Measured properties

[measured] Si (n-type, 0.117 ohm m, along [100]): Young's modulus = 123 GPa
[measured] Ba8Cu5Si41 (sample density 3.83 g/cm3, 298 K): Young's modulus = 129 GPa
[measured] SiC (ceramic, sintered with additives, 298 K): Young's modulus = 400 GPa
[measured] Ge: Young's modulus = 141 GPa
[measured] MgGa2O4 (Fd-3m, spinel, from measured stiffnesses, along [100], 295 K): Young's modulus = 178 GPa
[measured] SiC (ceramic, sintered, typical grade): Young's modulus = 390 GPa
[measured] Au: Young's modulus = 76 GPa
[measured] Ni (whisker, along its length): Young's modulus = 214 GPa